Laboratory data

Si3N4 (ceramic, mean up to 200 C) | experimental | linear thermal expansion coefficient 2 10⁻⁶/K
NbO2 (I41/a, low-temperature tetragonal (distorted rutile), a axis of pseudorutile subcell, along a, 373 K) | experimental | linear thermal expansion coefficient 2.5 10⁻⁶/K
Y3Al5O12 (Ia-3d, garnet, Nd-doped, about 1 at.%) | experimental | linear thermal expansion coefficient 6.9 10⁻⁶/K
Si (along [111], 673 to 773 K) | experimental | linear thermal expansion coefficient 4.3 10⁻⁶/K
Cr4Fe2O9 (373 to 1473 K) | experimental | linear thermal expansion coefficient 8.28 10⁻⁶/K
BeO (average over axes, (2a+c)/3, 301 to 747 K) | experimental | linear thermal expansion coefficient 7.43 10⁻⁶/K
NaAlSi3O8 (albite, along perpendicular to (001)) | experimental | linear thermal expansion coefficient 4 10⁻⁶/K
Cu | experimental | linear thermal expansion coefficient 16.38 10⁻⁶/K
Fe (873 K) | experimental | linear thermal expansion coefficient 14.7 10⁻⁶/K
Bi2V0.95Ti0.05O5.5 (oxygen-deficient (5.5-δ), differential value, 1073 K) | experimental | linear thermal expansion coefficient 8.82 10⁻⁶/K
CsCl (Pm-3m, CsCl structure, 100 K) | experimental | linear thermal expansion coefficient 35.6 10⁻⁶/K
Pt0.798Ir0.202 (20 wt% Ir, 273 to 373 K) | experimental | linear thermal expansion coefficient 8.3 10⁻⁶/K
CuInTe2 | experimental | linear thermal expansion coefficient 8.6 10⁻⁶/K
ZrSiO4 (zircon, 293 to 1473 K) | experimental | linear thermal expansion coefficient 5.5 10⁻⁶/K
ZrSi2 (orthorhombic, 273 to 1273 K) | experimental | linear thermal expansion coefficient 8.7 10⁻⁶/K
Mn (I4/mmm, γ, 273 to 293 K) | experimental | linear thermal expansion coefficient 14.7 10⁻⁶/K
BN (cubic, 703 K) | experimental | linear thermal expansion coefficient 4.8 10⁻⁶/K
Au (approximate) | experimental | linear thermal expansion coefficient 13 10⁻⁶/K
TiO2 (P42/mnm, rutile) | experimental | linear thermal expansion coefficient 9.4 10⁻⁶/K
Nb (20 K) | experimental | linear thermal expansion coefficient 0.22 10⁻⁶/K
ZrO2 (monoclinic, mean) | experimental | linear thermal expansion coefficient 7 10⁻⁶/K
TiC (1273 to 2873 K) | experimental | linear thermal expansion coefficient 8.31 10⁻⁶/K
Fe3O4 (Fd-3m, magnetite, spinel, 273 to 1273 K) | experimental | linear thermal expansion coefficient 15 10⁻⁶/K
Pt0.8Ir0.2 (273.15 to 973.15 K) | experimental | linear thermal expansion coefficient 9.19 10⁻⁶/K
CaMgSiO4 (along a) | experimental | linear thermal expansion coefficient 13.6 10⁻⁶/K
Ag (273 to 373 K) | experimental | linear thermal expansion coefficient 19.1 10⁻⁶/K
Mg (linear term at 0 C of quadratic fit to measured length, 273 K) | experimental | linear thermal expansion coefficient 25.07 10⁻⁶/K
SiC (ceramic, sintered) | experimental | linear thermal expansion coefficient 4.32 10⁻⁶/K
Pu (β, monoclinic, sample contained 2% uranium, along b, 356 to 525 K) | experimental | linear thermal expansion coefficient 15 10⁻⁶/K
Sb (273 K) | experimental | linear thermal expansion coefficient 9.5 10⁻⁶/K
Al2O3 (alpha, average from lattice expansion, reagent-grade, 293 to 1473 K) | experimental | linear thermal expansion coefficient 9.5 10⁻⁶/K
Sb (mean over crystal directions, 313 K) | experimental | linear thermal expansion coefficient 11.52 10⁻⁶/K